Values from experiment

- Li (Im-3m, bcc): melting point (measured) 179 °C
- Ca3MgSi2O8 (merwinite, incongruent): melting point (measured) 1580 °C
- Li2ZrO3: melting point (measured) 1615 °C
- Au0.563Cu0.437 (congruent, solidus equals liquidus, 80 wt% Au): melting point (measured) 911 °C
- FeCl3 (approximate, with sublimation and some decomposition): melting point (measured) 300 °C
- Na2B4O7 (anhydrous): melting point (measured) 741 °C
- Rb4Sn5P4Se20 (congruent): melting point (measured) 517 °C
- LiBO2(H2O)8 (trigonal): melting point (measured) 47 °C